Laboratory data

- K2Mg6(Al2Si6O20)F4 (fluorophlogopite, synthetic mica): static permittivity (measured) 6.5